formula, source, shear modulus [GPa]
"Au (resolved on {111}<11-2>, 1/(4 S1313) from elastic compliances, along [11-2], 298 K)", experimental, 19